Reported measurements

Q: What superconducting temperature has been measured for Bi2Sr2Ca2Cu3O10 (Bi-2223, oxygen content nominal)?
A: 115 K.

Q: What superconducting temperature has been measured for PdH0.96?
A: 6.6 K.

Q: What superconducting temperature has been measured for Mo3Si (Pm-3n, A15, before irradiation)?
A: 1.5 K.

Task: give the experimental result for TlBa2Ca3Cu4O10.5 (Tl1234, onset).
Answer: superconducting temperature 122 K

Task: give the experimental result for W (approximate value).
Answer: superconducting temperature 0.015 K

Task: give the experimental result for Pb2Sr2Eu0.7Ca0.3Cu3O8 (powder, onset of diamagnetism).
Answer: superconducting temperature 64 K

Q: What superconducting temperature has been measured for Ga (film, film produced below 10 K, approximate)?
A: 8.4 K.

Q: What superconducting temperature has been measured for TlBaSrCaCu2O7 (1212, oxygen content nominal)?
A: 94 K.

Task: give the experimental result for Y9Co7 (approximate).
Answer: superconducting temperature 2 K

Q: What superconducting temperature has been measured for IrSiY?
A: 2.7 K.

Task: give the experimental result for HfOs2.
Answer: superconducting temperature 2.69 K

Q: What superconducting temperature has been measured for HgBa2Ca2Cu3O8 (Hg1223, underdoped)?
A: 115 K.

Task: give the experimental result for La0.9Ce0.1Ru4P12 (Im-3, filled skutterudite, onset; broad transition, complete only below 2 K).
Answer: superconducting temperature 5 K

Q: What superconducting temperature has been measured for MoC (η)?
A: 7.57 K.

Task: give the experimental result for YBa2Cu3O6.9 (zero resistance, approximate oxygen content).
Answer: superconducting temperature 90 K

Task: give the experimental result for Tl2Ba2Ca0.8Y0.2Cu2O8 (ceramic, Tl-2212, nominal cations).
Answer: superconducting temperature 77 K

Task: give the experimental result for Pt0.28V0.72 (Pm-3n, A15).
Answer: superconducting temperature 1.5 K

Q: What superconducting temperature has been measured for YFe2SiC?
A: 3.5 K.

Q: What superconducting temperature has been measured for NbN0.927 (48.1 at.% N, nitrided wire, sharp transition)?
A: 16.5 K.

Task: give the experimental result for MoRu (P42/mnm, D8b).
Answer: superconducting temperature 6.9 K

Task: give the experimental result for LaSi5 (α).
Answer: superconducting temperature 11.5 K

Q: What superconducting temperature has been measured for W (film, deposited on cold substrate)?
A: 4.1 K.

Task: give the experimental result for Na0.2Ba6Si46 (Pm-3n, type I clathrate).
Answer: superconducting temperature 4.8 K

Q: What superconducting temperature has been measured for Ba2EuCu3O7?
A: 90 K.

Task: give the experimental result for AlLa3 (P63/mmc, D0_19).
Answer: superconducting temperature 5.57 K

Task: give the experimental result for Li0.9Mo6O17 (bronze).
Answer: superconducting temperature 1.9 K

Task: give the experimental result for GdBa2Cu3O6.95 (orthorhombic 123, approximate, value for the 123 family).
Answer: superconducting temperature 90 K

Task: give the experimental result for V3Ga.
Answer: superconducting temperature 14.4 K

Q: What superconducting temperature has been measured for Th (fcc (α))?
A: 1.37 K.

Task: give the experimental result for BiLi (P4/mmm, α, L1_0).
Answer: superconducting temperature 2.47 K

Task: give the experimental result for SnMo6S8.
Answer: superconducting temperature 13 K

Q: What superconducting temperature has been measured for YBa2Cu3O6.40 (ortho-II, transition width 5 K)?
A: 38 K.